Experimental results

Th (intrinsic) by measurement -> stacking-fault energy 0.115 J/m²
NiCoFe (powder) by measurement -> stacking-fault energy 0.0313 J/m²